Measured properties

Researchers measured Ca (sublimation enthalpy at 298 K, 298 K) and found that its cohesive energy is 42 kcal/mol.
When Fe (sublimation enthalpy at 298 K, 298 K) is measured, the cohesive energy is 100 kcal/mol.
When Zr (enthalpy of atomization at 298.15 K, 298 K) is measured, the cohesive energy is 145.4 kcal/mol.
Researchers measured Rh (heat of sublimation) and found that its cohesive energy is 132.5 kcal/mol.